Experimental results

- MnO (adiabatic, isotropic average, 500 K): bulk modulus (experimental) 145 GPa
- Fe3Al2(SiO4)3 (garnet, 298 K): bulk modulus (experimental) 176 GPa
- BaTiO3: bulk modulus (experimental) 162 GPa
- C60 (Fm-3m, polycrystal, fcc, adiabatic, 293 K): bulk modulus (experimental) 10 GPa
- Zn (polycrystal, 298 K): bulk modulus (experimental) 66 GPa
- Mg0.897Si0.897Al0.206O3 (perovskite, K' fixed at 4): bulk modulus (experimental) 232 GPa
- Al2O3 (trigonal, Reuss value from single-crystal elastic constants, 100 K): bulk modulus (experimental) 252 GPa
- CaSe (Fm-3m, rocksalt): bulk modulus (experimental) 51 GPa
- K0.75Rb0.25Cl (Fm-3m, rock salt, adiabatic, from single-crystal constants, 300 K): bulk modulus (experimental) 17 GPa
- Ti (P63/mmc, α (hcp)): bulk modulus (experimental) 114 GPa
- SiO2 (P42/mnm, stishovite, isothermal, fitted with K' = 1.7): bulk modulus (experimental) 313 GPa
- BaTe (Fm-3m, NaCl type, mean cation polyhedral modulus, equals crystal's by symmetry): bulk modulus (experimental) 30 GPa